Experimental results

When Rb2SnTe5 (tetragonal) is measured, the density is 5.31 g/cm³.
When Na2B4O5(OH)4(H2O)3 (tincalconite, mineral, specific gravity) is measured, the density is 1.88 g/cm³.
Researchers measured Cr(NH3)6MnF6 (Pa-3) and found that its density is 2.1 g/cm³.
When Pu (β, body-centred monoclinic, high-temperature phase, actual measurement temperature unclear) is measured, the density is 17.77 g/cm³.
When BiCo2BP2O10 (calculated from X-ray cell) is measured, the density is 5.319 g/cm³.
Researchers measured Fe2(SO4)3(H2O)9 (R-3, paracoquimbite) and found that its density is 2.115 g/cm³.
When PbCrO4 (P21/c, crocoite) is measured, the density is 6.107 g/cm³.
When HoN (theoretical density, cubic) is measured, the density is 10.26 g/cm³.
Researchers measured CrB41 (theoretical density) and found that its density is 2.65 g/cm³.
Researchers measured EuNi2P2 (I4/mmm, ThCr2Si2 type, X-ray density) and found that its density is 7.49 g/cm³.
Researchers measured ZrB12 (Fm-3m, UB12 type) and found that its density is 3.7 g/cm³.
Researchers measured RhSi (P213, B20) and found that its density is 8.3 g/cm³.
Researchers measured Mg (printed as specific gravity) and found that its density is 1.74 g/cm³.
Researchers measured Cu0.9541Zn0.0459 (298 K) and found that its density is 8.9346 g/cm³.
Researchers measured Ca2Mn2(OH)4B4O7(OH)2 (Pbam, roweite, calculated from unit cell) and found that its density is 2.93 g/cm³.
When Te(OH)6 (Fd-3c, powder, cubic) is measured, the density is 3.163 g/cm³.